Experimental results

Experiments find that Re (hexagonal) has a cohesive energy of 8.03 eV per atom.

Experiments find that Cd (sublimation energy) has a cohesive energy of 1.16 eV per atom.

Experiment gives Au a cohesive energy of 3.7933 eV per atom.

Experiments find that AgInTe2 (heat of atomization) has a cohesive energy of 2.68 eV per atom.